- Ge0.4Sn0.6Se4 (amorphous, 100 g load): Vickers hardness (experimental) 129 kgf/mm²
- Nb50Ni50 (amorphous, 298 K): Vickers hardness (experimental) 893 kgf/mm²
- Fe (Im-3m, bcc, native iron mineral, 100 g load): Vickers hardness (experimental) 160 kgf/mm²
- SiC (ceramic, β, pressureless-sintered dense commercial ceramic): Vickers hardness (experimental) 2500 kgf/mm²
- ZnSnSb2 (chalcopyrite, microhardness, load 0.2-0.5 N): Vickers hardness (experimental) 250 kgf/mm²
- Ni: Vickers hardness (experimental) 75 kgf/mm²
- TiB2 (film, approximate, microhardness of coating on cemented carbide, 298 K): Vickers hardness (experimental) 3000 kgf/mm²
- Ag0.789Mn0.211: Vickers hardness (experimental) 58 kgf/mm²
- Al2O3 (γ): Vickers hardness (experimental) 2000 kgf/mm²
- TiB2 (VHN50): Vickers hardness (experimental) 3370 kgf/mm²
- Al2O3 (873 K): Vickers hardness (experimental) 1000 kgf/mm²
- PbS (galena, natural mineral, mean): Vickers hardness (experimental) 76 kgf/mm²
- Al20Li20Mg10Sc20Ti30 (fcc): Vickers hardness (experimental) 599 kgf/mm²
- SiO2 (quartz, bulk mean at higher loads, fine polish 0.25-1 um): Vickers hardness (experimental) 1060 kgf/mm²
- Cu6TlSe4 (sabatierite, 15 g load): Vickers hardness (experimental) 54 kgf/mm²
- Ti5Si3 (hexagonal, HV 0.1): Vickers hardness (experimental) 986 kgf/mm²
- Mo0.812W0.188 (77 K): Vickers hardness (experimental) 462 kgf/mm²
- Se (amorphous): Vickers hardness (experimental) 40 kgf/mm²
- Sn8Hg (γ2, phase in dental amalgam): Vickers hardness (experimental) 15 kgf/mm²
- ZrC (cubic): Vickers hardness (experimental) 2700 kgf/mm²
- ZrO2 (film): Vickers hardness (experimental) 1040 kgf/mm²
- Cu (polycrystal, native copper, annealed 1 h at 500 C): Vickers hardness (experimental) 38 kgf/mm²
- ZrO2 (1373 K): Vickers hardness (experimental) 400 kgf/mm²
- TaN (HV 0.05 (50 gf load)): Vickers hardness (experimental) 1150 kgf/mm²
- ZrC (face-centred cubic): Vickers hardness (experimental) 2600 kgf/mm²
- CoCrFeNi (polycrystal, fcc, spark plasma sintered): Vickers hardness (experimental) 238 kgf/mm²
- Os (as melted): Vickers hardness (experimental) 800 kgf/mm²
- W (annealed): Vickers hardness (experimental) 320 kgf/mm²
- SiC (HV1, average value): Vickers hardness (experimental) 3500 kgf/mm²
- ZrO2 (HV 30): Vickers hardness (experimental) 1300 kgf/mm²
- VC (fcc): Vickers hardness (experimental) 2010 kgf/mm²
- ThS (100 g load, samples 85-98% dense): Vickers hardness (experimental) 234 kgf/mm²